Values from experiment

| composition | thermal conductivity [W/(m K)], measured |
|---|---|
| C (Fd-3m, film, diamond, polycrystalline, microwave plasma CVD, 110 um thick) | 1200 |
| Tl2SnTe5 (I4/mcm, tetragonal, 298 K) | 0.5 |
| ThB6 (cubic) | 45 |
| Al2O3 (polycrystal, 173 K) | 50 |
| Cr (673 K) | 77 |
| Bi0.88Sb0.12 (polycrystal, fine-grained, particle size 1-5 um, arc-plasma prepared, 298 K) | 1.2 |
| Cu0.53Ni0.47 (80 K) | 18 |
| MgO (77 K) | 507 |
| Mg2Al4Si5O18 (ceramic, cordierite, commercial sintered ceramic, 673 K) | 2.8 |
| CrSi2 (ceramic, pressed and sintered, 298 K) | 6 |
| U (670 K) | 33 |
| ZnS (300 K) | 25 |
| Fe (99.97% pure, 273 K) | 80 |
| Si3N4 (β) | 21 |
| SiO2 (amorphous, silica glass) | 1.6 |
| Cu6Sn5 (η, 298 K) | 34 |
| WSe2 (polycrystal, bulk, solid-state reaction, 923 K) | 1.4 |
| GaAs (5e+16 carriers per cm³, high purity n-type, 300 K) | 44 |
| Cd (373 K) | 92 |
| CeFe3CoSb12 (filled skutterudite, 298 K) | 1.5 |
| P (yellow) | 0.24 |
| MoBe12 (ceramic, 1700 K) | 30 |
| Fe (Armco, 99.92% pure, 673 K) | 49 |
| MgO (ceramic, rough guide value, 673 K) | 18 |